| compound | defect level below the conduction band [meV], measured |
|---|---|
| SiC (F-43m, 3C, donor, C site, for N) | 57 |
| Ga2O3 (film, (001) face, β, donor, activation energy from n ~ exp(-Ea/kT), Si 9.6e17 cm-3, (001) homoepitaxial film, for Si) | 20.3 |
| AlN (film, donor, singly charged state V_N1+, ion-implanted epilayers, for N vacancy, 10 K) | 260 |
| SiC (P63mc, 6H, donor, cubic sites, two levels unresolved, for N, Hall) | 125 |
| SiC (P63mc, 6H, donor, hexagonal h site, for N) | 81 |
| GaP (isoelectronic electron trap, N on P site, for N) | 9 |
| SiC (R3m, 15R, donor, shallower sites, for N) | 53 |
| GaP (donor, P site, for Se) | 102.7 |